Researchers measured Cu0.92Al0.08 (for Al, 973 to 1173 K) and found that its activation energy of diffusion is 39.5 kcal/mol.
Researchers measured Fe0.5Pt0.5 (polycrystal, for Pt, 1053 to 1693 K) and found that its activation energy of diffusion is 69.8 kcal/mol.
Researchers measured Al (Fm-3m, fcc, from Cu-Al eutectic, for Cu, 713 to 813 K) and found that its activation energy of diffusion is 34.9 kcal/mol.
When Fe (polycrystal, γ, for Hf, 1383 to 1633 K) is measured, the activation energy of diffusion is 97.3 kcal/mol.
When Ni0.74Fe0.26 (for Fe, 1223 to 1523 K) is measured, the activation energy of diffusion is 56 kcal/mol.
Researchers measured Sb (polycrystal, for Sb, 746 to 856 K) and found that its activation energy of diffusion is 39.5 kcal/mol.
When Ge (for Ge) is measured, the activation energy of diffusion is 69 kcal/mol.
When KCl (anion diffusion via vacancy pairs, for Cl) is measured, the activation energy of diffusion is 61 kcal/mol.
Researchers measured V (polycrystal, for C, 1118 to 1403 K) and found that its activation energy of diffusion is 27.3 kcal/mol.
When Cu0.702Ni0.093Zn0.205 (polycrystal, for Zn, 1023 to 1248 K) is measured, the activation energy of diffusion is 46.9 kcal/mol.
Researchers measured ZrC0.70 (for Zr, 2500 to 3100 K) and found that its activation energy of diffusion is 172 kcal/mol.
Researchers measured Pd (infinite H dilution, for H, 273 to 373 K) and found that its activation energy of diffusion is 5.45 kcal/mol.
When Li2Si2O5 (amorphous, glass, 33 mol% Li2O, for Li, 563 to 723 K) is measured, the activation energy of diffusion is 17.9 kcal/mol.
Researchers measured Ag0.17Au0.83 (for Au, 903 to 1283 K) and found that its activation energy of diffusion is 43.05 kcal/mol.
When Zn (for Zn, along c, 573 to 673 K) is measured, the activation energy of diffusion is 21.7 kcal/mol.
When Cu0.533Zn0.467 (polycrystal, β, disordered, for Zn, 773 to 1073 K) is measured, the activation energy of diffusion is 22.04 kcal/mol.